Measured properties

Measurements on PdSe2 (indirect, bulk) yield a band gap of 0.5 eV.